When InLi is measured, the melting point is 630 °C.
Researchers measured Pb3(AsO4)2 (slight decomposition at 1000 C) and found that its melting point is 1040 °C.
When Pt0.442Rh0.558 is measured, the melting point is 1950 °C.
Researchers measured U0.659Zr0.341Al2 (Fd-3m, MgCu2 type (C15), solidus) and found that its melting point is 1520 °C.